Task: give the experimental result for CsBr (Pm-3m, CsCl structure, from Debye-Waller factors, diffraction, 298 K).
Answer: Debye temperature 123 K

Q: What Debye temperature has been measured for Sb?
A: 240 K.

Q: What Debye temperature has been measured for ZnP2 (α)?
A: 465 K.

Task: give the experimental result for Y (from heat capacity at T near half the Debye temperature, calorimetric).
Answer: Debye temperature 230 K

Q: What Debye temperature has been measured for NbO2 (low-temperature phase (distorted rutile), elastic)?
A: 596 K.

Q: What Debye temperature has been measured for Fe (bcc)?
A: 464 K.

Task: give the experimental result for Li (resistivity).
Answer: Debye temperature 363 K

Q: What Debye temperature has been measured for Ba24In12Ge88 (type-IX clathrate, diffraction)?
A: 232 K.

Q: What Debye temperature has been measured for MnO (Fm-3m, NaCl structure, from measured elastic constants, elastic)?
A: 533 K.

Task: give the experimental result for Ba8Ni3.8Si42.2 (clathrate type-I, resistivity).
Answer: Debye temperature 450 K

Task: give the experimental result for Sc (low-temperature limit, calorimetric).
Answer: Debye temperature 346 K

Task: give the experimental result for V (effective bulk value, high-energy LEED limit, diffraction).
Answer: Debye temperature 380 K

Q: What Debye temperature has been measured for Si (from specific heat at T near half the Debye temperature, calorimetric)?
A: 630 K.

Q: What Debye temperature has been measured for Ce (from data near half the Debye temperature, calorimetric)?
A: 110 K.

Task: give the experimental result for Ho (low-temperature limit).
Answer: Debye temperature 190 K

Q: What Debye temperature has been measured for Er (elastic, 298 K)?
A: 190 K.